Laboratory data

- YBa2Cu3O7 (bulk): superconducting temperature (lab-measured) 93 K
- Mo4Re2Te8 (R-3, Chevrel): superconducting temperature (lab-measured) 3.5 K
- La2CuO4.04: superconducting temperature (lab-measured) 39 K
- Ta (Im-3m, bcc): superconducting temperature (lab-measured) 4.48 K
- Sr2RuO4 (sample-dependent, NQR sample with lower Tc): superconducting temperature (lab-measured) 0.7 K
- Mo0.7Re0.3 (bcc): superconducting temperature (lab-measured) 10.8 K
- FeSe (undoped, bulk-like): superconducting temperature (lab-measured) 8 K
- C8Rb (extrapolated to zero measuring field): superconducting temperature (lab-measured) 0.0252 K
- Li2Mo6S8: superconducting temperature (lab-measured) 4.2 K
- Ta3Pb (Pm-3n, A15): superconducting temperature (lab-measured) 17 K
- Bi2Sr2CuO6 (2201, approximate value): superconducting temperature (lab-measured) 10 K
- SN (polythiazyl (SN)x, undoped): superconducting temperature (lab-measured) 0.3 K
- Bi2Sr2CuO6 (Bi-2201, approximate maximum, no Bi on Sr site): superconducting temperature (lab-measured) 15 K
- Na2RbC60 (cubic, rapidly cooled sample): superconducting temperature (lab-measured) 3.8 K
- Ta0.3Nb0.3Hf0.133Zr0.133Ti0.133 (Im-3m, bcc): superconducting temperature (lab-measured) 7.6 K
- YBa2Cu3O7 (ceramic, Y-123, onset, solid-state synthesis): superconducting temperature (lab-measured) 90.3 K